compound & method & Young's modulus [GPa] \\
\hline
Al (533 K) & experiment & 55 \\
SiO2 (amorphous, fibre) & experiment & 73 \\
SiO2 (amorphous, fused silica, typical value) & experiment & 72.6 \\
Ni0.80P0.20 (amorphous, film, electroless, 11.5 wt% P, 50 nm indentation depth) & experiment & 130 \\
Re & experiment & 465 \\
Al (fcc, 293 K) & experiment & 70.6 \\
Sm2O3 (1623 K) & experiment & 103 \\
Au (annealed, 293 K) & experiment & 78 \\
ZnS (polycrystal, CVD, treated at high temperature and pressure) & experiment & 74 \\
HgTe (Hill average from single-crystal stiffnesses, 290 K) & experiment & 39.4 \\
Al2O3 (ceramic) & experiment & 370 \\
Pt (Fm-3m, fcc (A1)) & experiment & 170.64 \\